Reported measurements

| compound | core-level binding energy [eV], measured |
|---|---|
| TiO2 (2p3/2, referenced to silica Si 2p at 103.4 eV, for Ti) | 458.3 |
| CuO (film, 2p3/2, approximate, trace carbon impurity, for Cu) | 933.4 |
| Ru (3d5/2, for Ru) | 280.1 |
| BaTiO3 (5p3/2, O 1s set at 531.0 eV, for Ba) | 14.9 |
| MgO (O 1s, for O) | 530.2 |
| Dy (3s, for Dy) | 2047 |
| Ta (3p3/2, for Ta) | 2191 |
| Pr2O3 (5s, for Pr) | 38 |